Experimental results

- Mg0.85Fe0.15SiO3 (orthopyroxene, along [010]): longitudinal speed of sound (experimental) 7.043 km/s
- FeS2 (pyrite): longitudinal speed of sound (experimental) 8.021 km/s
- Nd: longitudinal speed of sound (experimental) 2.84 km/s
- PbS (galena, along [110], 298 K): longitudinal speed of sound (experimental) 3.56 km/s